Reported measurements

Q: What zone-centre TO phonon has been measured for CsI (Pm-3m, CsCl type)?
A: 64 cm⁻¹.

Task: give the experimental result for InP.
Answer: zone-centre TO phonon 304 cm⁻¹

Q: What zone-centre TO phonon has been measured for C (Fd-3m, diamond, isotopically enriched 13C, degenerate TO/LO, approximate, 298 K)?
A: 1280 cm⁻¹.

Q: What zone-centre TO phonon has been measured for InAs (F-43m, zincblende, 298 K)?
A: 215 cm⁻¹.

Task: give the experimental result for ZnS0.072Se0.928 (lower of two TO modes).
Answer: zone-centre TO phonon 207 cm⁻¹

Task: give the experimental result for Al0.2Ga0.8N (film, E1, lower-frequency mode, strained on GaN, in the basal plane).
Answer: zone-centre TO phonon 570 cm⁻¹

Q: What zone-centre TO phonon has been measured for Si (Fd-3m, diamond, 298 K)?
A: 520 cm⁻¹.

Q: What zone-centre TO phonon has been measured for Si?
A: 517 cm⁻¹.

Q: What zone-centre TO phonon has been measured for AgCl (290 K)?
A: 106 cm⁻¹.

Task: give the experimental result for CsI (Pm-3m, film, CsCl structure, 290 K).
Answer: zone-centre TO phonon 62 cm⁻¹

Task: give the experimental result for BN (cubic).
Answer: zone-centre TO phonon 1060 cm⁻¹